Experimental results

ZnS was studied experimentally, and its heat capacity equals 45.8 J/(mol K).
As measured, CaF2 (at 273 or 293 K) is found to have a heat capacity of 71.1 J/(mol K).
As measured, AgBr (298 K) is found to have a heat capacity of 52 J/(mol K).
Au (291 K) was studied experimentally, and its heat capacity equals 25.71 J/(mol K).
As measured, CeN (298 K) is found to have a heat capacity of 46.4 J/(mol K).
As measured, Li (Im-3m, bcc) is found to have a heat capacity of 24.4 J/(mol K).
Al (approximate, building-grade material) was studied experimentally, and its heat capacity equals 23.2 J/(mol K).
As measured, FeO (298 K) is found to have a heat capacity of 49.92 J/(mol K).
As measured, W (298 K) is found to have a heat capacity of 24.79 J/(mol K).
K2SO4 (293 K) was studied experimentally, and its heat capacity equals 132 J/(mol K).
As measured, NaAlO2 (298 K) is found to have a heat capacity of 73.504 J/(mol K).
As measured, Zr is found to have a heat capacity of 23.7 J/(mol K).
As measured, NaF (villiaumite, 298 K) is found to have a heat capacity of 46.86 J/(mol K).
As measured, Al (pure, 293 K) is found to have a heat capacity of 24.3 J/(mol K).
Ni (298 K) was studied experimentally, and its heat capacity equals 26.1 J/(mol K).
As measured, NaCN (Fm-3m, B1, 298 K) is found to have a heat capacity of 68.6 J/(mol K).
As measured, Pd (mean over the temperature range, 273 to 373 K) is found to have a heat capacity of 26.3 J/(mol K).
Si (diamond cubic, 293 K) was studied experimentally, and its heat capacity equals 19.1 J/(mol K).
Ta2H (298 K) was studied experimentally, and its heat capacity equals 90.8 J/(mol K).
As measured, Na2SO4(H2O)10 is found to have a heat capacity of 566 J/(mol K).
Al (293 K) was studied experimentally, and its heat capacity equals 24.27 J/(mol K).
AuMg3 (mean over 17-100 C, 290 to 373 K) was studied experimentally, and its heat capacity equals 97.2 J/(mol K).
As measured, Ta (Im-3m, bcc, 298 K) is found to have a heat capacity of 25.3 J/(mol K).
As measured, Si (Fd-3m, diamond, 298 K) is found to have a heat capacity of 19.789 J/(mol K).